Laboratory data

By experiment, one obtains for CdCl2 a heat of fusion of 30.1 kJ/mol.

Measurements on Sn yield a heat of fusion of 7.123 kJ/mol.